In the laboratory, Co (at 2480 nm, in the basal plane) shows an extinction coefficient of 5.75.
According to lab measurements, Pt (film, at 1500 nm, indicative, varies with preparation) has an extinction coefficient of 7.003.
In the laboratory, Ag (at 488 nm) shows an extinction coefficient of 3.01.
According to lab measurements, Al (film, at 900 nm, 298 K) has an extinction coefficient of 7.7.
According to lab measurements, Ag (at 1600 nm) has an extinction coefficient of 11.06.
In the laboratory, Mo (at 476.8 nm) shows an extinction coefficient of 3.61.
According to lab measurements, Fe (at 441 nm, 298 K) has an extinction coefficient of 3.84.
In the laboratory, InP (at 413.3 nm) shows an extinction coefficient of 1.247.
In the laboratory, Ag (at 600 nm) shows an extinction coefficient of 3.75.
In the laboratory, Al (film, at 400 nm, evaporated in ultrahigh vacuum, unoxidized, composite data, 298 K) shows an extinction coefficient of 4.86.
In the laboratory, CuO (at 632.8 nm) shows an extinction coefficient of 0.43.
According to lab measurements, Zn (at 630 nm) has an extinction coefficient of 5.52.